The accepted value for the energy gap of Na₂BaSnS₄ is 3.27 eV. Tin diiodide possesses an energy gap of 2.4 eV. Cadmium tin diarsenide (CdSnAs₂) ($E_g$ = 0.26 eV) is a narrow-gap material. Stannous selenide ($E_g$ = 0.9 eV) is a semiconductor.